Values from experiment

Researchers measured Bi12GeO20 and found that its melting point is 918 °C.

Researchers measured CaAl2Si2O8 (orthorhombic, metastable form) and found that its melting point is 1180 °C.

When Fe2Si (congruent) is measured, the melting point is 1212 °C.

When CaBr2(H2O)6 (P-31m, trigonal) is measured, the melting point is 38.2 °C.